Laboratory data

compound & method & heat capacity [cal/(mol K)] \\
\hline
Tb (273 K) & experiment & 6.54 \\
Dy & experiment & 6.58 \\
FeS (iron-rich pyrrhotite, α, 298 K) & experiment & 12.08 \\
K2Zn(SO4)2(H2O)6 (mean over the temperature range, 293 to 317 K) & experiment & 120 \\